Measured properties

Q: What Vickers hardness has been measured for Pu3Co (Cmcm, orthorhombic)?
A: 170 kgf/mm².

Q: What Vickers hardness has been measured for Pd0.472Cu0.528 (soft condition)?
A: 120 kgf/mm².

Task: give the experimental result for Ir (1273 K).
Answer: Vickers hardness 97 kgf/mm²

Task: give the experimental result for U (Im-3m, γ, 1100 K).
Answer: Vickers hardness 1 kgf/mm²

Q: What Vickers hardness has been measured for OsB2 (Pmmn, (001) face, RuB2 type, approximate, load 60-80 g)?
A: 3600 kgf/mm².

Q: What Vickers hardness has been measured for VC (face-centred cubic)?
A: 2750 kgf/mm².

Q: What Vickers hardness has been measured for Ni40Cu10Al50 (polycrystal, β, melt-spun ribbon, 50 g load, 298 K)?
A: 370 kgf/mm².

Q: What Vickers hardness has been measured for WC (hexagonal, microhardness)?
A: 1780 kgf/mm².

Task: give the experimental result for U (polycrystal, pure uranium).
Answer: Vickers hardness 220 kgf/mm²

Task: give the experimental result for Cu (typical value).
Answer: Vickers hardness 40 kgf/mm²

Task: give the experimental result for Pt7Cu (Fm-3m, kitagohaite, Ca7Ge type, 100 g load).
Answer: Vickers hardness 217 kgf/mm²

Task: give the experimental result for Au (99.99% purity, 473 K).
Answer: Vickers hardness 19 kgf/mm²

Task: give the experimental result for Ba8Ni3.3Si42.7 (Pm-3n, clathrate-I).
Answer: Vickers hardness 730 kgf/mm²

Q: What Vickers hardness has been measured for Ni (soft condition)?
A: 80 kgf/mm².

Task: give the experimental result for PuCo2 (Fd-3m, Cu2Mg type).
Answer: Vickers hardness 625 kgf/mm²

Task: give the experimental result for Fe80B20 (amorphous).
Answer: Vickers hardness 1100 kgf/mm²

Task: give the experimental result for Ni90Zr10 (amorphous, 298 K).
Answer: Vickers hardness 550 kgf/mm²

Task: give the experimental result for Mo2B (tetragonal).
Answer: Vickers hardness 2500 kgf/mm²

Task: give the experimental result for TaC (Fm-3m, NaCl type, load 0.05 kgf).
Answer: Vickers hardness 1800 kgf/mm²

Task: give the experimental result for W0.33NbMoTa (Im-3m, polycrystal, bcc, as-deposited by laser cladding, contains gas pores).
Answer: Vickers hardness 485.3 kgf/mm²

Q: What Vickers hardness has been measured for CaCO3 (R-3c, calcite, on surface parallel to c axis)?
A: 145 kgf/mm².

Task: give the experimental result for Nb (wire annealed near 2200 C in vacuum).
Answer: Vickers hardness 80 kgf/mm²

Q: What Vickers hardness has been measured for Fe0.651Ni0.349 (polycrystal, fcc, annealed)?
A: 115 kgf/mm².

Q: What Vickers hardness has been measured for B?
A: 2700 kgf/mm².

Q: What Vickers hardness has been measured for AlMoNbTi (polycrystal, cast and annealed, 298 K)?
A: 510 kgf/mm².

Q: What Vickers hardness has been measured for Nb (polycrystal, 99.9% pure, interstitial impurities, recrystallized)?
A: 115 kgf/mm².

Task: give the experimental result for Ni46Cu5W31.6B17.4 (amorphous, metallic glass, 100 um thick as-cast).
Answer: Vickers hardness 1213 kgf/mm²

Q: What Vickers hardness has been measured for MnS (α)?
A: 170 kgf/mm².

Q: What Vickers hardness has been measured for Al2O3 (ceramic, 500 g load, commercial cutting grade)?
A: 2400 kgf/mm².

Task: give the experimental result for WB (microhardness).
Answer: Vickers hardness 3700 kgf/mm²

Q: What Vickers hardness has been measured for Ni (film, electrodeposited, sulfamate-chloride bath)?
A: 190 kgf/mm².

Task: give the experimental result for Fe71.7Al28.3.
Answer: Vickers hardness 350 kgf/mm²